Experimental results

Q: What density has been measured for Pb (approximate, specific gravity relative to water at 39 F)?
A: 11.34 g/cm³.